Laboratory data

BeCO3 (298.15 K) by measurement -> formation enthalpy -245 kcal/mol
BaO2 (298 K) by measurement -> formation enthalpy -142 kcal/mol
NiCO3 (298 K) by measurement -> formation enthalpy -162.7 kcal/mol
Mg(AlH4)2 by measurement -> formation enthalpy -23.1 kcal/mol